Reported measurements

Task: give the experimental result for Al (enthalpy of atomisation at 298 K, 298 K).
Answer: cohesive energy 78.7 kcal/mol

Task: give the experimental result for Nd (standard sublimation enthalpy at 298 K, derived from high-temperature vapour data, 298 K).
Answer: cohesive energy 76.3 kcal/mol

Task: give the experimental result for LiCl (Fm-3m, rock-salt).
Answer: cohesive energy 165.2 kcal/mol

Task: give the experimental result for Sn (β).
Answer: cohesive energy 73 kcal/mol